{"formula": "AlLi (polycrystal, for Li, 300 to 473 K)", "source": "measured", "diffusion prefactor D0 [cm²/s]": 8.34e-06}
{"formula": "Sn (bct, for Sn, in the basal plane)", "source": "measured", "diffusion prefactor D0 [cm²/s]": 1.4}
{"formula": "Ti (β, for O, 1180 to 1303 K)", "source": "measured", "diffusion prefactor D0 [cm²/s]": 0.45}
{"formula": "Na (Im-3m, bcc, high-temperature term of two-exponential fit, for Na)", "source": "measured", "diffusion prefactor D0 [cm²/s]": 0.29}
{"formula": "Fe0.816Mn0.184 (for Mn, 1263 to 1513 K)", "source": "measured", "diffusion prefactor D0 [cm²/s]": 0.19}
{"formula": "Y (α, for N, 1508 to 1733 K)", "source": "measured", "diffusion prefactor D0 [cm²/s]": 0.001}
{"formula": "KI (for Xe, 293 to 573 K)", "source": "measured", "diffusion prefactor D0 [cm²/s]": 10}
{"formula": "Fe (γ, for Sn, 1197 to 1653 K)", "source": "measured", "diffusion prefactor D0 [cm²/s]": 0.85}